Experimental results

compound, source, magnetic order
"Cu50Mn25Al21Ga4 (polycrystal, Heusler, melt-spun ribbon, 5 K)", lab-measured, ferromagnetic
"PdF2 (high-pressure form, ferromagnetic layers coupled antiferromagnetically)", lab-measured, antiferromagnetic
Er (low temperature; antiferromagnetic at higher temperature), lab-measured, ferromagnetic
"Fe(OH)2 (P-3m1, CdI2 type)", lab-measured, antiferromagnetic
Cu0.8Cd0.2Fe2O4, lab-measured, ferrimagnetic
CeCo(In0.9Cd0.1)5 (coexists with superconductivity), lab-measured, antiferromagnetic
Ni2MnGa (tetragonal martensite), lab-measured, ferromagnetic
"Pr0.5Sr0.5MnO3 (perovskite, A-type, metallic state)", lab-measured, antiferromagnetic
"Fe3Si4O10(OH)2 (minnesotaite, planar antiferromagnet)", lab-measured, antiferromagnetic
"TbMn1.6Fe0.4 (Fd-3m, polycrystal, C15 Laves, MgCu2 type)", lab-measured, ferromagnetic
"GdPb3 (Pm-3m, AuCu3 type)", lab-measured, antiferromagnetic
"NiO (NaCl type, rhombohedrally distorted)", lab-measured, antiferromagnetic
Co85.5P14.5 (amorphous), lab-measured, ferromagnetic
"Li3Fe2(PO4)3 (P21/c, α, monoclinic)", lab-measured, antiferromagnetic
"GdCo3 (collinear, Gd and Co spins antiparallel)", lab-measured, ferrimagnetic
Sr3Cu3(PO4)4, lab-measured, antiferromagnetic
"PrFeO3 (Pnma, weak ferromagnetic moment)", lab-measured, antiferromagnetic
"La0.45Sr0.55MnO3 (film, epitaxially strained on SrTiO3 (001))", lab-measured, antiferromagnetic
CaSrFe1.5Mn0.5O5 (Gy-type at low temperature), lab-measured, antiferromagnetic
"HfFe6Ge6 (P6/mmm, HfFe6Ge6 type)", lab-measured, antiferromagnetic
GdH1.8 (fcc), lab-measured, antiferromagnetic
"TbP (Fm-3m, rocksalt, type II)", lab-measured, antiferromagnetic
CeAg2Si2, lab-measured, antiferromagnetic
"BiFeO3 (canted, weak ferromagnet)", lab-measured, antiferromagnetic
SrLaMnO4 (K2NiF4 type), lab-measured, antiferromagnetic
"SmNiO3 (P21/c, distorted perovskite, monoclinic P21/n)", lab-measured, antiferromagnetic
"DyRh4B4 (I4/mmm, body-centred tetragonal (I4/mmm), high-pressure synthesised, coexists with superconductivity below 4.5 K)", lab-measured, ferromagnetic
GdAlO3 (1 K), lab-measured, antiferromagnetic
MnNiGe (helical), lab-measured, antiferromagnetic
"La0.5Ca0.5MnO3 (CE-type, charge-ordered, below 135 K)", lab-measured, antiferromagnetic
"Cr (bcc, 20 K)", lab-measured, antiferromagnetic
FeBr2 (hexagonal), lab-measured, antiferromagnetic